Values from experiment

As measured, Ag is found to have a resistivity of 1.645 μΩ cm.

Cr (polycrystal, electrodeposited at 100 C, annealed at 1200 C) was studied experimentally, and its resistivity equals 12.9 μΩ cm.

As measured, SrVO3 (perovskite, 300 K) is found to have a resistivity of 30 μΩ cm.

As measured, Zn (P63/mmc, polycrystal, hcp, 300 K) is found to have a resistivity of 6 μΩ cm.

As measured, Bi2Sr2CaCu2O8 (along a, 250 K) is found to have a resistivity of 260 μΩ cm.

NbSi2 (film, lowest reported thin-film value, 295 K) was studied experimentally, and its resistivity equals 50 μΩ cm.

Nb (298 K) was studied experimentally, and its resistivity equals 15 μΩ cm.

Pt (273 K) was studied experimentally, and its resistivity equals 9.825 μΩ cm.

As measured, Al (conductivity, commercial high purity, 298 K) is found to have a resistivity of 2.86 μΩ cm.

As measured, Ni (588 K) is found to have a resistivity of 29.2 μΩ cm.

As measured, La1.8Sr0.2CuO4 (in the basal plane, 100 K) is found to have a resistivity of 200 μΩ cm.

Ag (99.98% pure, 293 K) was studied experimentally, and its resistivity equals 1.64 μΩ cm.

Pd0.122Co0.878 (film, electrodeposited from pyrophosphate bath) was studied experimentally, and its resistivity equals 61 μΩ cm.

As measured, Al (soft (annealed), 293 K) is found to have a resistivity of 2.75 μΩ cm.

As measured, Ni (273 K) is found to have a resistivity of 6.7 μΩ cm.

Ti (high purity, 293 K) was studied experimentally, and its resistivity equals 42 μΩ cm.